Values from experiment

Q: What linear thermal expansion coefficient has been measured for Er (averaged over directions, 1000 K)?
A: 15.2 10⁻⁶/K.

Task: give the experimental result for La0.18Y1.82O3 (273 to 300 K).
Answer: linear thermal expansion coefficient 6.5 10⁻⁶/K

Q: What linear thermal expansion coefficient has been measured for Os (P63/mmc, hcp, average over directions)?
A: 4.7 10⁻⁶/K.

Q: What linear thermal expansion coefficient has been measured for Th (298 K)?
A: 12.4 10⁻⁶/K.

Task: give the experimental result for Nd2O3 (ceramic, 298 to 1273 K).
Answer: linear thermal expansion coefficient 11.26 10⁻⁶/K

Task: give the experimental result for Mg0.75Fe1.10Mn0.15SiO4 (olivine, along b, 296 to 1173 K).
Answer: linear thermal expansion coefficient 11.1 10⁻⁶/K

Q: What linear thermal expansion coefficient has been measured for ZrW2O8 (cubic, approximate)?
A: -9 10⁻⁶/K.

Q: What linear thermal expansion coefficient has been measured for Fe (Im-3m, α, bcc, 293 K)?
A: 11.7 10⁻⁶/K.

Q: What linear thermal expansion coefficient has been measured for Tl?
A: 31 10⁻⁶/K.

Q: What linear thermal expansion coefficient has been measured for Rh (fcc, 293 to 373 K)?
A: 8.3 10⁻⁶/K.

Task: give the experimental result for Ga2O3 (β, mean, above room temperature, along [010]).
Answer: linear thermal expansion coefficient 3.37 10⁻⁶/K

Q: What linear thermal expansion coefficient has been measured for TiN (film, fcc)?
A: 9.4 10⁻⁶/K.

Task: give the experimental result for LiLuF4 (along c, 100 K).
Answer: linear thermal expansion coefficient 3.9 10⁻⁶/K

Task: give the experimental result for TiO2 (ceramic, commercial substrate).
Answer: linear thermal expansion coefficient 9 10⁻⁶/K

Q: What linear thermal expansion coefficient has been measured for BN (ceramic, hot-pressed, textured, along perpendicular to hot-pressing direction, 293 to 1273 K)?
A: 0.7 10⁻⁶/K.

Task: give the experimental result for Cd (along c).
Answer: linear thermal expansion coefficient 49 10⁻⁶/K